| composition | static permittivity, lab-measured |
|---|---|
| BeO (ceramic, 99.5% BeO, at 1 GHz, 298 K) | 6.5 |
| BaTiO3 (ceramic, perovskite, poled ceramic, sample I, perpendicular to poling axis, constant stress, in the basal plane, 298 K) | 1623 |